Pt2Y3 has no band gap: it is a metal.

GaPt has a band gap of 0 eV. It is a metal.